{"formula": "Ca0.64Na0.36Al1.64Si2.36O8 (plagioclase, in air, for Sr)", "source": "experimental", "activation energy of diffusion [eV]": 3.1}